Values from experiment

Q: What linear thermal expansion coefficient has been measured for Be2C (ceramic)?
A: 11 10⁻⁶/K.

Task: give the experimental result for BaBi2B4O10 (polycrystal, crystallised glass, 640 C 24 h, 293 to 573 K).
Answer: linear thermal expansion coefficient 7.8 10⁻⁶/K